Reported measurements

## PbNb2O6 (ceramic, 313 K)
Experimental results
piezoelectric coefficient e33: 3.2 C/m²

## ZnO (film, c-axis-oriented sputtered film on Al2O3, effective constants)
Experimental results
piezoelectric coefficient e33: 1.2 C/m²

## LiTaO3
Experimental results
piezoelectric coefficient e33: 1.8 C/m²

## (Pb0.94Sr0.06)(Ti0.47Zr0.53)O3 (ceramic, poled ceramic)
Experimental results
piezoelectric coefficient e33: 15 C/m²